Reported measurements

## Ca3Er3Ge2BO13 (F-43m)
Lab-measured results
unit cell: a = 10.45 Å

## Ba0.86Sr0.14Ti0.9Zr0.1O3 (Pm-3m, ceramic, cubic perovskite)
Lab-measured results
unit cell: a = 4 Å

## Nb2C (P63/mmc, γ, W2C type, hexagonal)
Lab-measured results
unit cell: a = 3.12 Å, c = 4.96 Å

## ZrO2 (P42/nmc, tetragonal, 1666 K)
Lab-measured results
unit cell: a = 3.65 Å, c = 5.29 Å

## EuTiO3 (Pm-3m, cubic perovskite)
Lab-measured results
unit cell: a = 3.9 Å

## Ti0.73Pt0.27 (Pm-3n, A15)
Lab-measured results
unit cell: a = 5.03 Å

## As10Hg20Pd70 (P4/mmm, powder, TlAsPd5 type)
Lab-measured results
unit cell: a = 3.99 Å, c = 6.95 Å

## Th(HAsO4)2(H2O)2 (tetragonal)
Lab-measured results
unit cell: a = 8.17 Å, c = 15.34 Å

## Sr2ZnGe2OS6 (tetragonal)
Lab-measured results
unit cell: a = 9.41 Å

## NH4MnF4 (triclinic, TlAlF4-related)
Lab-measured results
unit cell: a = 7.73 Å, b = 7.75 Å, c = 6.11 Å

## Na2MgAl10O17 (R-3m, β"-alumina)
Lab-measured results
unit cell: a = 5.61 Å, c = 33.85 Å

## Ti9O17 (triclinic, P-1 setting, 298 K)
Lab-measured results
unit cell: a = 5.53 Å, b = 7.14 Å, c = 22.28 Å